Measured properties

According to lab measurements, Be (293 K) has a heat capacity of 16.22 J/(mol K).
According to lab measurements, UO3 (298 K) has a heat capacity of 81.63 J/(mol K).
In the laboratory, AlF3 (from polynomial fit to data, 298 K) shows a heat capacity of 75.006 J/(mol K).
In the laboratory, MnSe (298 K) shows a heat capacity of 51.3 J/(mol K).
According to lab measurements, CuBr (F-43m, sphalerite, 300 K) has a heat capacity of 54.6 J/(mol K).
According to lab measurements, Lu (P63/mmc, hcp (A3), 298 K) has a heat capacity of 27.1 J/(mol K).
According to lab measurements, Sn (273 K) has a heat capacity of 26.84 J/(mol K).